Laboratory data

Q: What Young's modulus has been measured for Cu60Hf40 (amorphous, metallic glass)?
A: 120 GPa.

Q: What Young's modulus has been measured for Mo (Im-3m, bcc, approximate, commercially pure metal, 294 K)?
A: 317 GPa.

Task: give the experimental result for HfO2 (film, ALD film 60-100 nm thick on silicon).
Answer: Young's modulus 220 GPa

Q: What Young's modulus has been measured for Ag (Fm-3m, fcc, average modulus)?
A: 75.8 GPa.

Q: What Young's modulus has been measured for Cr (293 K)?
A: 279.1 GPa.

Q: What Young's modulus has been measured for Al85Y10Ni5 (amorphous, 298 K)?
A: 62.8 GPa.

Task: give the experimental result for Cu (whisker, 2-10 micron).
Answer: Young's modulus 124 GPa

Task: give the experimental result for Fe0.592Ni0.408.
Answer: Young's modulus 141.34 GPa

Task: give the experimental result for Si (along cantilever length).
Answer: Young's modulus 169 GPa

Q: What Young's modulus has been measured for Fe (whisker, along its axis)?
A: 203 GPa.

Q: What Young's modulus has been measured for MgAl2O4 (Fd-3m, ceramic, spinel)?
A: 269 GPa.

Task: give the experimental result for Pb.
Answer: Young's modulus 21 GPa

Q: What Young's modulus has been measured for MgAl2O4 (Fd-3m, polycrystal, spinel)?
A: 273 GPa.

Q: What Young's modulus has been measured for Be (P63/mmc, hcp, average modulus)?
A: 303 GPa.

Task: give the experimental result for Nb (polycrystal, bcc, 99.97 wt%, recrystallized).
Answer: Young's modulus 103 GPa

Q: What Young's modulus has been measured for Pu (α)?
A: 99.047 GPa.

Q: What Young's modulus has been measured for BeO (ceramic, porosity 0 to 5%, 294 K)?
A: 310 GPa.

Q: What Young's modulus has been measured for Pt (polycrystal, annealed at 700 C, 293 K)?
A: 171 GPa.

Task: give the experimental result for Cu (polycrystal, oxygen-free C10100 grade).
Answer: Young's modulus 117 GPa

Q: What Young's modulus has been measured for Al2O3?
A: 379.2 GPa.

Q: What Young's modulus has been measured for V?
A: 127 GPa.

Q: What Young's modulus has been measured for Mn (294 K)?
A: 175 GPa.

Task: give the experimental result for SiC (ceramic, β, sintered).
Answer: Young's modulus 410 GPa

Q: What Young's modulus has been measured for B?
A: 390 GPa.